Values from experiment

When USi is measured, the melting point is 1575 °C.
When Ca (impure metal, not precisely determined) is measured, the melting point is 851 °C.
Researchers measured GdSi2 (β, tetragonal, congruent) and found that its melting point is 2100 °C.
Researchers measured Cu2O and found that its melting point is 1242 °C.
Researchers measured LaCl3 and found that its melting point is 857 °C.
Researchers measured NaI (Tl-activated) and found that its melting point is 650 °C.
When CdSe (approximate) is measured, the melting point is 1270 °C.
Researchers measured Co3Sn2 (after solid-state transition at 500 C) and found that its melting point is 1170 °C.
When AgMg3 (hexagonal, incongruent, peritectic) is measured, the melting point is 492 °C.
Researchers measured Zr5Si3 (hexagonal) and found that its melting point is 2150 °C.
When Hf2Fe (incongruent, peritectic) is measured, the melting point is 1260 °C.
When CsBa2I5 (P21/c, congruent) is measured, the melting point is 610 °C.